Experimental results

By experiment, one obtains for Na (conductivity) a resistivity of 4.3 μΩ cm.

Measurements on In (tetragonal, 295 K) yield a resistivity of 8.8 μΩ cm.

By experiment, one obtains for Zn (P63/mmc, hcp, 293 K) a resistivity of 5.4 μΩ cm.

Measurements on Zn (P63/mmc, hcp, 293 K) yield a resistivity of 6.1 μΩ cm.

By experiment, one obtains for Dy (293 K) a resistivity of 97 μΩ cm.

Measurements on Au0.86Zn0.14 (disordered solid solution) yield a resistivity of 15 μΩ cm.

Measurements on Ir (2400 K) yield a resistivity of 60 μΩ cm.

By experiment, one obtains for Yb (fcc, 298 K) a resistivity of 25 μΩ cm.

By experiment, one obtains for Sb (273 K) a resistivity of 39 μΩ cm.

By experiment, one obtains for WSi2 (film, silicide contact layer, typically formed at 900-1100 C) a resistivity of 31 μΩ cm.

Measurements on Cu (electrical conductivity) yield a resistivity of 1.7 μΩ cm.

Measurements on Cr (polycrystal, 1473.2 K) yield a resistivity of 80 μΩ cm.

By experiment, one obtains for NiAl3 a resistivity of 29 μΩ cm.

By experiment, one obtains for Mo2C a resistivity of 71 μΩ cm.

By experiment, one obtains for CrB (298 K) a resistivity of 20 μΩ cm.

Measurements on Cd (ideal, residual resistivity subtracted, 273 K) yield a resistivity of 6.7 μΩ cm.